Experimental results

CaSO4(H2O)2 (gypsum, minimum principal value, along b) was studied experimentally, and its static permittivity equals 6.

As measured, Eu2Zr3(MoO4)9 (ceramic, microwave frequency, sintered at 600 C) is found to have a static permittivity of 11.

SiO2 (amorphous, vitreous) was studied experimentally, and its static permittivity equals 3.8.

As measured, Si3N4 (film, RF vapor phase film) is found to have a static permittivity of 6.

Ba2La3Ti3TaO15 (ceramic, microwave frequency) was studied experimentally, and its static permittivity equals 45.

BaTiO3 (ceramic, commercial poled ceramic, constant stress, along perpendicular to poling direction) was studied experimentally, and its static permittivity equals 1600.

As measured, Sr2KNb5O15 (tungsten bronze, along c) is found to have a static permittivity of 430.

LiTaO3 (X-112° Y cut) was studied experimentally, and its static permittivity equals 43.

As measured, BaTiO3 (film, at 1 kHz, poled polycrystalline film on stainless steel, annealed 1200 C) is found to have a static permittivity of 2600.

TiO2 (brookite) was studied experimentally, and its static permittivity equals 78.

GaAs (Cr-doped) was studied experimentally, and its static permittivity equals 13.

As measured, BeO (ceramic, 99.9% BeO) is found to have a static permittivity of 6.7.

C (Fd-3m, diamond, at 1 kHz) was studied experimentally, and its static permittivity equals 5.7.

BaSO4 (barite, at about 100 MHz, along b) was studied experimentally, and its static permittivity equals 12.

BN (ceramic, at 10 MHz, 298 to 373 K) was studied experimentally, and its static permittivity equals 4.

InP (at photon energy equal to exciton binding energy) was studied experimentally, and its static permittivity equals 12.

As measured, SiC (4H, 300 K) is found to have a static permittivity of 9.7.

Ca0.7Sm0.3Ti0.7Al0.3O3 (ceramic, at microwave frequency) was studied experimentally, and its static permittivity equals 45.

Mg4TaNb0.975V0.025O9 (ceramic, microwave frequency) was studied experimentally, and its static permittivity equals 12.

As measured, SrSO4 (celestite, along b) is found to have a static permittivity of 18.

SiO2 (amorphous, film, sputtered thin-film capacitor dielectric) was studied experimentally, and its static permittivity equals 3.8.

Al2O3 (at 1 MHz, 293 K) was studied experimentally, and its static permittivity equals 9.

As measured, Eu2BaCuO5 (ceramic, microwave frequency (GHz)) is found to have a static permittivity of 17.

CdS (wurtzite, unclamped, along c) was studied experimentally, and its static permittivity equals 10.